Reported measurements

Experiments find that Ca3V10O28(H2O)17 (pascoite) has a monoclinic angle β of 93.13 °.
Experiment gives TlDyTe2 (monoclinic) a monoclinic angle β of 110 °.
Experiment gives NH4Gd(SO4)2(H2O)4 a monoclinic angle β of 96.75 °.
Experiment gives CaFe4O7 a monoclinic angle β of 96.3 °.